Ge (acceptor, first level, for Zn) | lab-measured | defect level above the valence band 0.03 eV
GaAs (Cu-related acceptor, deeper level, for Cu) | lab-measured | defect level above the valence band 0.45 eV
Si (shallow level, p-type, approximate, for dislocation network) | lab-measured | defect level above the valence band 0.1 eV
CdTe (singly ionised V_Te+, for Te vacancy) | lab-measured | defect level above the valence band 0.2 eV
Ge (acceptor, singly charged state Fe-, p-type samples, for Fe) | lab-measured | defect level above the valence band 0.34 eV
Si (donor, +/0 level, for Cu) | lab-measured | defect level above the valence band 0.24 eV
GaP (F-43m, acceptor, for C) | lab-measured | defect level above the valence band 0.054 eV
SiC (6H, deep B centre, doublet component, B-diffused, for B) | lab-measured | defect level above the valence band 0.63 eV
CdS (shallow acceptor, P-implanted, attributed to a complex center, for P) | lab-measured | defect level above the valence band 0.05 eV
GaP (acceptor, for Mn) | lab-measured | defect level above the valence band 0.4 eV
InP (donor, Cr4+/Cr3+, for Cr) | lab-measured | defect level above the valence band 0.56 eV
Ge (substitutional, acceptor, lower of two levels, for Au) | lab-measured | defect level above the valence band 0.15 eV
Ge (double acceptor, first ionization, for Co) | lab-measured | defect level above the valence band 0.25 eV
GaP (donor, first electron, P site, optical threshold from valence band to 1S(A1), for O) | lab-measured | defect level above the valence band 1.5 eV
Ge (acceptor, ionization energy in p-type Ge, for Au) | lab-measured | defect level above the valence band 0.16 eV
Si (acceptor, thermal ionization energy, for Tl) | lab-measured | defect level above the valence band 0.23 eV
ZnSe (acceptor, for P) | lab-measured | defect level above the valence band 0.68 eV
GaAs (for Fe) | lab-measured | defect level above the valence band 0.52 eV
Si ((0/+) transition, at Si(111)-SiO2 interface, for Pb centre (Si dangling bond)) | lab-measured | defect level above the valence band 0.3 eV
GaP (acceptor (-/0), substitutional on cation site, for Fe) | lab-measured | defect level above the valence band 0.86 eV
Ge (second acceptor level, Cu2-, substitutional, for Cu) | lab-measured | defect level above the valence band 0.33 eV
Al2O3 (acceptor on Al site, hole release energy, for Mg) | lab-measured | defect level above the valence band 0.7 eV
Si (acceptor, optical threshold for hole photoionisation, for Au, 80 K) | lab-measured | defect level above the valence band 0.61 eV
Ge (acceptor, first of two levels, for Cd) | lab-measured | defect level above the valence band 0.05 eV